NiMoO4 (C2/m) is a semiconductor. Its bandgap is about 2.2 eV.

La7Ni3 has a bandgap of 0 eV. It is a metal.